Experimental results

Fe (α, for O, 1023 to 1123 K) | measured | activation energy of diffusion 92.1 kJ/mol
Fe0.247Ni0.753 (polycrystal, for Fe, 1258 to 1578 K) | measured | activation energy of diffusion 309.9 kJ/mol
Si (Fd-3m, diamond, representative literature value, for Si) | measured | activation energy of diffusion 455 kJ/mol
Cu (polycrystal, for Ni, 893 to 1353 K) | measured | activation energy of diffusion 225 kJ/mol